Values from experiment

| formula | density [g/cm³], experimental |
|---|---|
| VC (cubic) | 5.77 |
| LiAlSiO4 (high eucryptite, hexagonal, 293 K) | 2.33 |
| Tb | 8.23 |
| (NH4)2SO4 (mascagnite, specific gravity of mineral) | 1.77 |